Q: What Vickers hardness has been measured for Ag (electrodeposited)?
A: 0.98 GPa.

Task: give the experimental result for Al2O3 (ceramic, hot-pressed, 99.3% dense, 298 K).
Answer: Vickers hardness 17 GPa

Q: What Vickers hardness has been measured for (ZrO2)0.97(Y2O3)0.03 (ceramic, tetragonal, 99.6% dense, grain size 1.19 um, traces of cubic phase)?
A: 11 GPa.

Task: give the experimental result for TaB2 (hexagonal).
Answer: Vickers hardness 25 GPa

Task: give the experimental result for TiN (ceramic, fully dense, spark-plasma sintered, 100-200 nm grains).
Answer: Vickers hardness 13 GPa

Task: give the experimental result for Pr.
Answer: Vickers hardness 0.4 GPa

Task: give the experimental result for CaF2 (Fm-3m, fluorite).
Answer: Vickers hardness 2.5 GPa

Task: give the experimental result for V (Im-3m, bcc, Meyer hardness, 1.08 HV).
Answer: Vickers hardness 0.86 GPa

Task: give the experimental result for Pb0.596Si0.404O1.404 (amorphous, quenched PbO-SiO2 glass, 20 g load).
Answer: Vickers hardness 1.6 GPa

Task: give the experimental result for TiC (film, CVD coating on WC-6%Co, 50 g load, CH4 flow 28 cm3/min).
Answer: Vickers hardness 22 GPa

Task: give the experimental result for Ti60Cu30Ni10 (amorphous).
Answer: Vickers hardness 5.3 GPa

Q: What Vickers hardness has been measured for InP ((100) face, n-type, Sn-doped, load 0.05 N)?
A: 3.5 GPa.

Task: give the experimental result for MoSi2 (polycrystal).
Answer: Vickers hardness 9.8 GPa

Q: What Vickers hardness has been measured for ZnS (polycrystal, minimum versus grain size, 20-30 um grains, 1-10 kg load, 298 K)?
A: 1.4 GPa.

Task: give the experimental result for MgO (ceramic).
Answer: Vickers hardness 6.6 GPa

Q: What Vickers hardness has been measured for LaB6 (polycrystal, load 0.588 N)?
A: 26 GPa.